Measured properties

| compound | band gap [eV], measured |
|---|---|
| TiO2 (P42/mnm, rutile, at low temperature, 2pxy exciton peak at same energy, photoabsorption) | 3.03 |
| AgAlSnSe4 (tetragonal) | 1.56 |
| Ag2S (α, bulk, approximate) | 0.9 |
| K2Au2GeS4 (monoclinic) | 2.9 |
| Cu2S | 1.1 |
| GaSb (direct, extrapolated to 0 K, 0 K) | 0.81 |
| CdSe (direct, 298 K) | 1.75 |
| Gd2Ti2O7 (powder) | 3.5 |
| GaSb (zincblende, direct, 300 K) | 0.75 |
| BN (c-BN) | 6.1 |
| GaN (P63mc, wurtzite, direct, at zone centre, 298 K) | 3.42 |
| GaN (P63mc, wurtzite, direct, 298 K) | 3.42 |
| ZnSiAs2 (I-42d, chalcopyrite, pseudodirect, 298 K) | 1.74 |
| Pb0.9965Eu0.0035Se (interband magneto-optics, 1.7 K) | 0.18 |
| AgGaSe2 (approximate) | 1.8 |
| ReSi1.75 (triclinic, indirect, 300 K) | 0.15 |
| PbS (Fm-3m, galena, B1 (rock-salt), direct, low temperature) | 0.29 |
| SiC (R3m, 15R, exciton energy gap, 4.2 K) | 2.99 |
| SnTe (approximate) | 0.3 |
| Si3N4 (amorphous, film, LPCVD silicon nitride, approximate, stoichiometry may vary) | 5.0 |
| SiO2 (silica grown on silicon) | 9.0 |
| ZnS (bulk macrocrystals) | 3.65 |
| As2S3 (P21/c) | 2.6 |
| CoSb3 (skutterudite, p-type, low-temperature quantum oscillations, Shubnikov-de Haas) | 0.04 |
| AlP (F-43m, zincblende, indirect, X minimum, 300 K) | 2.45 |
| Si (zero-temperature gap Eg0) | 1.16 |
| AlSb (bulk, 300 K) | 1.63 |
| C (diamond, approximate value) | 5.4 |
| Mg2Ge (cubic) | 0.55 |
| ZnSe (bulk crystal) | 2.7 |
| Ga0.7In0.3P (direct and indirect gaps equal, absorption, 300 K) | 2.2 |
| TaON (n-type) | 2.4 |